Reported measurements

formula & method & density [g/cm³] \\
\hline
Ga (Cmce, α, at the melting point, 302.93 K) & experiment & 5.9 \\